Laboratory data

[experimental] Cu2GeS3: melting point = 948 °C
[experimental] P4S10 (recrystallised ten times, first meniscus): melting point = 288 °C
[experimental] Cu3P: melting point = 1023 °C
[experimental] Cu0.540Ni0.460 (nominal Cu-44 wt% Ni): melting point = 1250 °C
[experimental] Ar (solid): melting point = -189.33 °C
[experimental] CdF2: melting point = 1047 °C
[experimental] Mg2SnO4 (approximate): melting point = 1949 °C
[experimental] Al(BH4)3: melting point = -65 °C
[experimental] HCl (solid): melting point = -114.6 °C
[experimental] Li2BeF4: melting point = 457 °C
[experimental] Dy (bcc): melting point = 1412 °C
[experimental] (LiCl)3(LiOH)2: melting point = 315 °C
[experimental] BN (hexagonal, approximate, under nitrogen pressure): melting point = 3000 °C
[experimental] TiN: melting point = 2950 °C
[experimental] CrO3: melting point = 185 °C
[experimental] Si3Cl8: melting point = -67 °C
[experimental] YbBr3 (anhydrous): melting point = 956 °C
[experimental] TeF6 (sublimes at -38.9 C): melting point = -37.8 °C
[experimental] Na2HPO4(H2O)12: melting point = 36.1 °C
[experimental] HfMo2: melting point = 2200 °C
[experimental] YS: melting point = 2040 °C
[experimental] Zr3Si: melting point = 1650 °C
[experimental] (F5TeO)2SO2: melting point = -40.4 °C
[experimental] Bi12GeO20 (I23, γ, bcc sillenite, approximate): melting point = 935 °C
[experimental] PbSb2Te4 (trigonal, incongruent): melting point = 587 °C
[experimental] BaCl2: melting point = 955 °C
[experimental] LuCl3: melting point = 925 °C
[experimental] Am (Im-3m, bcc): melting point = 1200 °C
[experimental] W5Si3 (congruent): melting point = 2320 °C
[experimental] HgAlBr4: melting point = 261 °C
[experimental] K2HPO4(H2O)6: melting point = 13 °C
[experimental] Ag3SbS3 (R3c, pyrargyrite): melting point = 473 °C